Laboratory data

Researchers measured PrH2 (298 K) and found that its heat capacity is 9.8 cal/(mol K).
When In (298.15 K) is measured, the heat capacity is 6.389 cal/(mol K).
When Ca3Al2(SiO4)3 (grossular, 298 K) is measured, the heat capacity is 77.232 cal/(mol K).
Researchers measured Be3N2 (293 K) and found that its heat capacity is 16.6 cal/(mol K).
Researchers measured U (orthorhombic) and found that its heat capacity is 6.58 cal/(mol K).
Researchers measured Nb2O5 (high-temperature form, 298 K) and found that its heat capacity is 31.57 cal/(mol K).
Researchers measured AlSb (298 K) and found that its heat capacity is 11.07 cal/(mol K).
When PuP (298 K) is measured, the heat capacity is 14.8 cal/(mol K).
Researchers measured FeCo2O4 (spinel, 298 K) and found that its heat capacity is 34.27 cal/(mol K).
Researchers measured Pt (fcc) and found that its heat capacity is 6.185 cal/(mol K).
When Hg(CN)2 (285 to 319 K) is measured, the heat capacity is 25 cal/(mol K).
Researchers measured Sn (white, 273 to 294 K) and found that its heat capacity is 6.45 cal/(mol K).
Researchers measured Ca3MgSi2O8 (298 K) and found that its heat capacity is 60.3 cal/(mol K).
When Ce (Fm-3m, γ, fcc, 298 K) is measured, the heat capacity is 6.44 cal/(mol K).
When IrS2 (298 K) is measured, the heat capacity is 15.748 cal/(mol K).
Researchers measured S (monoclinic, 273 to 325 K) and found that its heat capacity is 5.8 cal/(mol K).
Researchers measured PbCl2 (298 K) and found that its heat capacity is 18.35 cal/(mol K).
Researchers measured Ce (298.16 K) and found that its heat capacity is 6.19 cal/(mol K).
Researchers measured As (α, 298 K) and found that its heat capacity is 5.913 cal/(mol K).
When BaS (293 K) is measured, the heat capacity is 11.8 cal/(mol K).
When NiS (γ, 298 K) is measured, the heat capacity is 11.26 cal/(mol K).
Researchers measured BaCl2(H2O)2 (mean over range, 273 to 307 K) and found that its heat capacity is 37.3 cal/(mol K).
When PbSO4 (II) is measured, the heat capacity is 24.9 cal/(mol K).
When Sb (298 K) is measured, the heat capacity is 5.8 cal/(mol K).